{"formula": "NbC (ceramic)", "source": "experimental", "microindentation hardness [GPa]": 24.7}
{"formula": "Al6Si2O13 (mullite, approximate value, 1273 K)", "source": "experimental", "microindentation hardness [GPa]": 10}
{"formula": "ZrB2 (ceramic)", "source": "experimental", "microindentation hardness [GPa]": 22}
{"formula": "OsSi2 (0.5 N load)", "source": "experimental", "microindentation hardness [GPa]": 19.5}